compound, source, band gap [eV]
"Ga0.40In0.60P0.15As0.85 (F-43m, zincblende, direct, 300 K)", measured, 0.8
ZnO, measured, 3.31
"GaSb (F-43m, zincblende, direct, 0 K)", measured, 0.81
Sr2SnSe3F2 (orthorhombic), measured, 2.24
"AgBr (Fm-3m, NaCl structure, indirect, at low temperature)", measured, 2.68
B12As2 (icosahedral), measured, 3.2
"La2O3 (indirect, approximate value)", measured, 6.0
PbSe (300 K), measured, 0.29
"LaCl3 (P63/m, hexagonal, Ce-doped)", measured, 7.0
"Al0.72Ga0.28N (film, direct, extrapolated from squared intensity onset, EELS)", measured, 5.05
"AlSb (F-43m, sphalerite, indirect, minimum at X, 300 K)", measured, 1.52
"InAs0.32P0.68 (film, approximate value, 298 K)", measured, 0.96
"CdSe (hexagonal, 6mm)", measured, 1.7
"ZnIn2Te4 (I-4, indirect, photoconductivity)", measured, 1.4
"SiC (F-43m, 3C)", measured, 2.23
ZnGeAs2, measured, 1.05